Experimental results

FeAs2 (Pnnm, C18) | measured | band gap 0.25 eV